Experimental results

Experiment gives BN (atomization enthalpy at 298.15 K, 298.15 K) a cohesive energy of 308.48 kcal/mol.
Experiments find that Ag (heat of atomization at 298 K, 298 K) has a cohesive energy of 68.4 kcal/mol.
Experiment gives Rb (heat of sublimation at room temperature, 298 K) a cohesive energy of 18.9 kcal/mol.
Experiments find that Tm (hcp, heat of sublimation at 25 C, 298 K) has a cohesive energy of 55.787 kcal/mol.
Experiment gives Mg (heat of atomization, 300 K) a cohesive energy of 35.6 kcal/mol.
Experiments find that Pu (enthalpy of atomisation at 298 K, 298 K) has a cohesive energy of 87.1 kcal/mol.
Experiments find that La (300 K) has a cohesive energy of 102 kcal/mol.
Experiments find that Pb (Fm-3m, fcc, sublimation enthalpy at 298 K, 298 K) has a cohesive energy of 46.39 kcal/mol.
Experiment gives As (standard enthalpy of atomisation) a cohesive energy of 72.9 kcal/mol.
Experiments find that RbBr (298 K) has a cohesive energy of 141.6 kcal/mol.
Experiments find that Ce (heat of sublimation at 298 K, 298 K) has a cohesive energy of 101 kcal/mol.
Experiment gives Au (at 0 K) a cohesive energy of 92 kcal/mol.
Experiments find that Te (heat of atomization at 25 C, 298 K) has a cohesive energy of 46.5 kcal/mol.
Experiment gives Te (enthalpy of atomisation at 298 K, 298 K) a cohesive energy of 51.4 kcal/mol.
Experiment gives Rh (fcc, heat of evaporation at 25 C, 298 K) a cohesive energy of 133.1 kcal/mol.
Experiment gives Ca (enthalpy of atomisation at 298 K, 298 K) a cohesive energy of 46.04 kcal/mol.
Experiments find that Cu (standard enthalpy of atomisation, 298 K) has a cohesive energy of 81.1 kcal/mol.
Experiment gives Ag (tabulated as atomization energy of the element) a cohesive energy of 68.1 kcal/mol.